Measured properties

Measurements on Er0.95Th0.05 (P63/mmc, hcp, c-axis component of conical structure, for Er, along c, 4.2 K) yield an ordered moment of 7.9 μB.